Reported measurements

Q: What transverse speed of sound has been measured for SiO2 (α-quartz, 298 K)?
A: 4.1 km/s.

Q: What transverse speed of sound has been measured for RbF (Fm-3m, rock salt, Hill average of single-crystal constants, 295 K)?
A: 1.828 km/s.

Q: What transverse speed of sound has been measured for ZnSe (cubic, along [111], 300 K)?
A: 2.19 km/s.

Q: What transverse speed of sound has been measured for CaCO3 (R-3c, calcite, average for zero-porosity isotropic aggregate)?
A: 3.24 km/s.

Task: give the experimental result for Si (Fd-3m, diamond, fast shear mode TA2, along [110]).
Answer: transverse speed of sound 5.84 km/s

Task: give the experimental result for CsCl (polarised along [1-10], along [110], 293 K).
Answer: transverse speed of sound 1.85 km/s

Q: What transverse speed of sound has been measured for FeS2 (pyrite, mean value for mineral)?
A: 5.05 km/s.

Task: give the experimental result for Mg2Al14O23 (Fd-3m, spinel, Hill average from single-crystal constants, 298 K).
Answer: transverse speed of sound 5.663 km/s

Task: give the experimental result for CaMg(CO3)2 (dolomite, isotropic polycrystalline average).
Answer: transverse speed of sound 4.16 km/s

Q: What transverse speed of sound has been measured for Na (quasi-isotropic, 298 K)?
A: 1.34 km/s.

Q: What transverse speed of sound has been measured for Fe3Al2(SiO4)3 (Ia-3d, almandine (garnet))?
A: 4.68 km/s.

Q: What transverse speed of sound has been measured for SiO2 (amorphous, 298 K)?
A: 3.8 km/s.